Measured properties

- Ga0.3In0.7Sb (polycrystal, 300 K): zone-centre LO phonon (experimental) 26.5 meV
- InP: zone-centre LO phonon (experimental) 42.3 meV
- Sn (α): zone-centre LO phonon (experimental) 24.8 meV
- Ga0.92Al0.08As (AlAs-like mode, 300 K): zone-centre LO phonon (experimental) 44.63 meV
- MgO: zone-centre LO phonon (experimental) 92.2 meV
- GaAs (film, from LO replica spacing, VPE layers, 4 K): zone-centre LO phonon (experimental) 36.5 meV
- In0.53Ga0.47As (InAs-like mode): zone-centre LO phonon (experimental) 29 meV
- ZnO (Cu-doped): zone-centre LO phonon (experimental) 72 meV